Measured properties

Al (polycrystal, lattice part, low-temperature limit) by measurement -> Grüneisen parameter 2.6
CaF2 (fluorite) by measurement -> Grüneisen parameter 1.7
KBr (high-temperature limit) by measurement -> Grüneisen parameter 1.5
KF by measurement -> Grüneisen parameter 1.5
Pd (heat capacity taken from Debye model, 298 K) by measurement -> Grüneisen parameter 2.5
Mg2SiO4 (forsterite, 300 K) by measurement -> Grüneisen parameter 1.2
Hg2Cl2 (tetragonal, thermodynamic, using Hill average bulk modulus, 298 K) by measurement -> Grüneisen parameter 1.4
Ni (298 K) by measurement -> Grüneisen parameter 2.2
NaCl (Fm-3m, rock salt, from expansion, bulk modulus and heat capacity, 300 K) by measurement -> Grüneisen parameter 1.6
MgAl2O4 (Fd-3m, spinel, thermodynamic, with Hill average bulk modulus, 298 K) by measurement -> Grüneisen parameter 1.4
Zr (298 K) by measurement -> Grüneisen parameter 0.82
Pt (fcc) by measurement -> Grüneisen parameter 2.9
Zr (heat capacity taken from Debye model, 298 K) by measurement -> Grüneisen parameter 0.92
W (from cV/beta extrapolated to 0 K) by measurement -> Grüneisen parameter 1.7
KCl (Fm-3m, rock-salt, thermodynamic, from thermal expansion, compressibility and specific heat) by measurement -> Grüneisen parameter 1.5
SrF2 (Fm-3m, CaF2 structure, thermodynamic) by measurement -> Grüneisen parameter 1.6
Ce (Fm-3m, γ, fcc, 298 K) by measurement -> Grüneisen parameter 0.51
Al2O3 (α, rhombohedral, high-temperature value) by measurement -> Grüneisen parameter 1.3
Rh (Fm-3m, fcc) by measurement -> Grüneisen parameter 2.2
NaCN (Fm-3m, cubic, NaCl type (NaCN I), 353 K) by measurement -> Grüneisen parameter 1.5
Bi (thermodynamic) by measurement -> Grüneisen parameter 1.1
ZnF2 (P42/mnm, rutile, 298 K) by measurement -> Grüneisen parameter 1
Pb by measurement -> Grüneisen parameter 2.3
(Mg0.4Fe0.6)2SiO4 (Fd-3m, spinel, thermodynamic gamma from measured heat capacity) by measurement -> Grüneisen parameter 1.2